Reported measurements

- FeAsS (arsenopyrite, relative to α-Fe, natural mineral, for Fe): isomer shift (measured) 0.353 mm/s